SrGe₂O₃S₂
Band-gap energy: 3.73 eV

Sr₂ZnSn₂OS₆
Band-gap energy: 3.52 eV